Laboratory data

ZnS (n-type; average where reported values spread, with Al, 300 K) | measured | Schottky barrier for electrons 0.8 eV
Si (n-type Si, with ErSi1.7) | measured | Schottky barrier for electrons 0.28 eV
GaAs (n-type epilayer, thermally evaporated Au contact, with Au, 301 K) | measured | Schottky barrier for electrons 0.735 eV
SiC (P63mc, 6H, n-type, after 800 C 2 h vacuum anneal, with W) | measured | Schottky barrier for electrons 0.79 eV
KBr (with Ag) | measured | Schottky barrier for electrons 4.3 eV
ZnS (n-type, highest reported value, with Ag, 300 K) | measured | Schottky barrier for electrons 1.81 eV
Si ((100) face, collector diode of spin-valve transistor, with Au, 290 K) | measured | Schottky barrier for electrons 0.83 eV
Si ((111) face, n-type, with Ni) | measured | Schottky barrier for electrons 0.59 eV
SiC (P63mc, film, 6H, n-type epitaxial layer, sputtered TiW (10 wt% Ti), with Ti0.3W0.7) | measured | Schottky barrier for electrons 1.45 eV
Si (n-type, approximate, as-deposited Al, with Al) | measured | Schottky barrier for electrons 0.65 eV
SiC (P63mc, film, (0001) face, 4H, n-type, as deposited, with Mo) | measured | Schottky barrier for electrons 1.11 eV
GaAs (thick diode, with Ag) | measured | Schottky barrier for electrons 0.88 eV
Si (n-type, low doping, with CoSi2) | measured | Schottky barrier for electrons 0.65 eV
ZnO ((000-1) face, O-polar, ideality factor 1.1, with Au) | measured | Schottky barrier for electrons 0.7 eV
CdS (n-type, chemically prepared surface, with Cu, 300 K) | measured | Schottky barrier for electrons 0.47 eV
ZnO (film, (0001) face, pulsed laser deposited ZnO, as-grown, ideality factor 1.49, with Pd) | measured | Schottky barrier for electrons 0.81 eV
Si (with Mg, 300 K) | measured | Schottky barrier for electrons 0.4 eV
CdTe (n-type, with Au) | measured | Schottky barrier for electrons 0.71 eV
Si (with W, 300 K) | measured | Schottky barrier for electrons 0.66 eV
Sb2S3 (film, n-type, chemically deposited polycrystalline film, measured at 1 MHz, with Pt) | measured | Schottky barrier for electrons 0.59 eV
GaSb (n-type, with Au) | measured | Schottky barrier for electrons 0.6 eV
GaAs ((110) face, in situ cleaved, n-type, with Ga) | measured | Schottky barrier for electrons 0.59 eV
GaAs (n-type, with Be) | measured | Schottky barrier for electrons 0.82 eV
ZnO (MSM photodetector contact, with Pd) | measured | Schottky barrier for electrons 0.701 eV